## Bi4Ge3O12 (I-43d, eulytite type)
Lab-measured results
refractive index: 2.1

## Si3N4 (amorphous, film, at 633 nm)
Lab-measured results
refractive index: 2.1

## KBr (infrared, near transmission peak)
Lab-measured results
refractive index: 1.5

## K2SO4 (at 656.3 nm, arcanite, greatest principal value)
Lab-measured results
refractive index: 1.5

## FeAsO4(H2O)2 (at 589 nm, greatest principal value)
Lab-measured results
refractive index: 1.8

## Mg7F2Si3O12 (at 589 nm, least principal value)
Lab-measured results
refractive index: 1.6

## MgHPO4(H2O)7 (at 589 nm, phosphorrösslerite, single listed value)
Lab-measured results
refractive index: 1.5

## MgAl2O4 (Fd-3m, at 486.1 nm, spinel)
Lab-measured results
refractive index: 1.7

## YbOF (at 589 nm, tetragonal, middle principal value)
Lab-measured results
refractive index: 1.7

## Mg5Al(OH)8Si3AlO10 (at 589 nm, clinochlore, least principal value)
Lab-measured results
refractive index: 1.6

## NH4H2PO4 (at 694 nm, along c, 293 K)
Lab-measured results
refractive index: 1.5

## LiTaO3 (along c)
Lab-measured results
refractive index: 2.2

## Na2CO3 (C2/m, at 589 nm, natrite, least principal value)
Lab-measured results
refractive index: 1.4

## KMg3AlSi3O10(OH)2 (at 589 nm, phlogopite, least principal value)
Lab-measured results
refractive index: 1.6

## Al(OH)3 (bayerite, average index)
Lab-measured results
refractive index: 1.6

## CsBr (at 589 nm, cation coordination 8, mean if anisotropic)
Lab-measured results
refractive index: 1.7

## Si3N4 (amorphous, film, at 632.8 nm, stoichiometric film grown by HTCVD)
Lab-measured results
refractive index: 2.1

## PbS (Fm-3m, at 589 nm, halite type)
Lab-measured results
refractive index: 3.9

## Ge (mean over 2.0-12 um range)
Lab-measured results
refractive index: 4

## MgSn(OH)6 (Pn-3, at 589 nm, schoenfliesite)
Lab-measured results
refractive index: 1.7

## ZnTe (at 1515 nm, 298 K)
Lab-measured results
refractive index: 2.7

## Ge (at 2554 nm, 297 K)
Lab-measured results
refractive index: 4.1

## Ti (film, at 546 nm)
Lab-measured results
refractive index: 2.5

## Mg6Fe2(CO3)(OH)16(H2O)4 (R-3m, at 589 nm, pyroaurite-3R, along c)
Lab-measured results
refractive index: 1.5

## SiC (at 9800 nm, hexagonal, 298 K)
Lab-measured results
refractive index: 1.3

## YAlO3 (Ce-doped)
Lab-measured results
refractive index: 1.9

## GaAs (F-43m, at 1150 nm, zincblende)
Lab-measured results
refractive index: 3.4

## Al2SiO5 (at 589 nm, sillimanite (fibrolite), least principal value)
Lab-measured results
refractive index: 1.7

## CaPd(CN)4(H2O)5 (at 591 nm, orthorhombic, middle principal value)
Lab-measured results
refractive index: 1.6

## CsI (film, at 15000 nm)
Lab-measured results
refractive index: 1.7

## SiO2 (at 589 nm, quartz)
Lab-measured results
refractive index: 1.6

## TiO2 (P42/mnm, at 1529.6 nm, rutile, in the basal plane)
Lab-measured results
refractive index: 2.5